[experimental] Ta (298 K): elastic constant C11 = 260 GPa
[experimental] VC0.75 (film, 298 K): elastic constant C11 = 440 GPa
[experimental] FeAl2O4 (Fd-3m, hercynite, spinel, 298 K): elastic constant C11 = 266 GPa
[experimental] ZrSiO4 (zircon, nonmetamict, 298 K): elastic constant C11 = 424 GPa
[experimental] SiO2 (P42/mnm, stishovite (rutile structure), 298 K): elastic constant C11 = 453 GPa
[experimental] Te (trigonal, 298 K): elastic constant C11 = 33 GPa
[experimental] Pd (80 K): elastic constant C11 = 233 GPa
[experimental] RbAl(SO4)2(H2O)12 (alum): elastic constant C11 = 25 GPa
[experimental] Ho: elastic constant C11 = 76 GPa
[experimental] NaBr (300 K): elastic constant C11 = 40 GPa
[experimental] Zn: elastic constant C11 = 165 GPa
[experimental] Ge (Fd-3m, diamond): elastic constant C11 = 130 GPa